- Cs3AlAs2 (monoclinic): unit cell (lab-measured) a = 11.46 Å, b = 8.83 Å, c = 19.45 Å
- BiO(OH)0.5Cl0.5 (P4/nmm, daubréeite, natural, OH:Cl approximately 1:1): unit cell (lab-measured) a = 3.86 Å, c = 7.41 Å
- SrWO4 (tetragonal): unit cell (lab-measured) a = 5.4 Å
- KNO3 (calcite type (NaNO3 structure), hexagonal cell, 401 K): unit cell (lab-measured) a = 5.42 Å, c = 19.28 Å